V2O5
Band gap: 2.24 eV

LuVO4
Band gap: 3.8 eV